| compound | defect level above the valence band [meV], experimental |
|---|---|
| GaN (P63mc, film, wurtzite, acceptor, thermal ionization energy, for Mg) | 150 |
| CuInSe2 (chalcopyrite, acceptor, for Cu on In antisite) | 100 |